## NaF (cubic, 298 K)
Experimental results
longitudinal speed of sound: 5.66 km/s

## CaSO4(H2O)2 (gypsum)
Experimental results
longitudinal speed of sound: 5.8 km/s